Values from experiment

## CsEu(SO4)2(H2O)4 (P21/c, at 665 nm, least principal value)
Measured results
refractive index: 1.532

## KGd(WO4)2 (wolframite type, least principal value)
Measured results
refractive index: 1.978

## SiO2 (at 589 nm, low cristobalite (β-cristobalite in source's naming), along c)
Measured results
refractive index: 1.484

## ZnO (P63mc, at 600 nm, wurtzite, along c)
Measured results
refractive index: 2.015

## KNO3 (at 589 nm, orthorhombic, middle principal value, 298 K)
Measured results
refractive index: 1.5056

## LiNbO3 (at 600 nm, in the basal plane)
Measured results
refractive index: 2.2967

## Si (at 619.9 nm)
Measured results
refractive index: 3.906

## GaP (F-43m, zincblende, at band-gap photon energy, 298 K)
Measured results
refractive index: 3.45

## Cu (at 500 nm)
Measured results
refractive index: 1.098

## C (Fd-3m, diamond, visible light)
Measured results
refractive index: 2.4

## TiO2 (Pbca, brookite, lower of two listed indices)
Measured results
refractive index: 2.583

## HMgPO4(H2O)3 (at 589 nm, least principal value)
Measured results
refractive index: 1.514

## CaFeSi2O6 (C2/c, at 535 nm, hedenbergite, natural crystal from Tunaberg, middle principal value)
Measured results
refractive index: 1.7411

## TiO2 (I41/amd, at 589 nm, anatase, bulk)
Measured results
refractive index: 2.49

## CaCO3 (R-3c, at 340 nm, calcite, in the basal plane)
Measured results
refractive index: 1.7

## ZnCO3 (R-3c, at 589 nm, smithsonite, greatest principal value)
Measured results
refractive index: 1.841

## ZnGeP2 (at 10000 nm, along c)
Measured results
refractive index: 3.1183

## Ca3(VO4)2 (R3c, at 546.07 nm, II, trigonal, in the basal plane, 295 K)
Measured results
refractive index: 1.9016

## Li2SiO3 (at 589 nm, along c)
Measured results
refractive index: 1.599

## CaNd2Si2O8 (at 589 nm, hexagonal, along c)
Measured results
refractive index: 1.898

## Be3Al2Si6O18 (at 589 nm, beryl, natural Maxixe-type gem, contains Cs and traces of Fe, Mn, in the basal plane)
Measured results
refractive index: 1.58

## SrHPO4 (at 589 nm, α, least principal value)
Measured results
refractive index: 1.593

## P2O5 (at 589 nm, orthorhombic, metastable phase, least principal value)
Measured results
refractive index: 1.545

## CaWO4 (I41/a, at 667 nm, scheelite, in the basal plane)
Measured results
refractive index: 1.9107

## CaS2O6(H2O)4 (at 656 nm, in the basal plane)
Measured results
refractive index: 1.5468

## (NH4)2HPO4 (at 589 nm, monoclinic)
Measured results
refractive index: 1.53

## AgBr (at 589 nm, cubic)
Measured results
refractive index: 2.253

## NaCl (Fm-3m, at 589 nm, rock salt)
Measured results
refractive index: 1.543

## ZnSO4(H2O)7 (P212121, at 589 nm, orthorhombic, middle principal value)
Measured results
refractive index: 1.48

## ZnAl2O4 (at 589 nm)
Measured results
refractive index: 1.782

## CaF2 (at 8300 nm, Irtran 3, 298 K)
Measured results
refractive index: 1.34

## LiAlSi4O10 (at 589 nm, petalite, single value)
Measured results
refractive index: 1.509